## PbS (Fm-3m, NaCl-type, density-of-states)
Measured results
electron mass: 0.088 m_e